Reported measurements

[measured] MnFe2O4 (polycrystal): Curie temperature = 300 °C